Values from experiment

[lab-measured] KBr: density = 2.819 g/cm³
[lab-measured] MgFe2O4 (magnesioferrite): density = 4.51 g/cm³
[lab-measured] NaAlSi2O6(H2O) (analcime, printed as specific gravity): density = 2.3 g/cm³
[lab-measured] BeI2 (P4/nbm, tetragonal): density = 4.325 g/cm³
[lab-measured] NaNO3 (specific gravity 60/60 F, 289 K): density = 2.257 g/cm³
[lab-measured] Se (γ, hexagonal, 298 K): density = 4.809 g/cm³
[lab-measured] BN (layered, graphite-like): density = 2.25 g/cm³
[lab-measured] Fe5(PO4)3(OH)5 (Cmcm, rockbridgeite, calculated from X-ray cell): density = 3.6 g/cm³
[lab-measured] Pt0.826Rh0.174 (nominal Pt-10 wt% Rh, 293 K): density = 20 g/cm³
[lab-measured] Pt (Fm-3m, fcc, calculated from lattice constant): density = 21.447 g/cm³
[lab-measured] Tl (P63/mmc, hcp, 293 K): density = 11.87 g/cm³
[lab-measured] Pu (δ′ (body-centred tetragonal), phase stable at 452-480 C): density = 16 g/cm³
[lab-measured] I (rounded value, 298 K): density = 4.9 g/cm³
[lab-measured] Ba7Ga4As9 (orthorhombic, calculated from X-ray cell): density = 5.4 g/cm³
[lab-measured] Mn0.5Co0.5Fe2O4 (Fd-3m, powder, spinel, X-ray density, ball milled from metal oxides, minor impurity phase): density = 5.18 g/cm³
[lab-measured] GaAs (300 K): density = 5.32 g/cm³
[lab-measured] CuP2 (P21/c): density = 4.2 g/cm³
[lab-measured] Cu0.773Zn0.227 (300 K): density = 8.686 g/cm³
[lab-measured] LiF (Fm-3m, halite type, X-ray density): density = 2.638 g/cm³
[lab-measured] Sn (specific gravity of solid metal): density = 7.3 g/cm³
[lab-measured] Th3Si2: density = 9.79 g/cm³
[lab-measured] Cu2Mg (298 K): density = 5.76 g/cm³
[lab-measured] BN (cubic (borazon)): density = 3.45 g/cm³
[lab-measured] MnCO3 (R-3c, rhodochrosite, natural mineral, typical average): density = 3.69 g/cm³